Reported measurements

- CuInSe2 (I-42d, chalcopyrite): microindentation hardness (experimental) 2 GPa
- NbC (fcc (γ)): microindentation hardness (experimental) 25 GPa
- Al23O27N5 (ceramic, γ-AlON): microindentation hardness (experimental) 20 GPa
- TiN (film, arc coating on WC-Co, after 400 °C air anneal): microindentation hardness (experimental) 34 GPa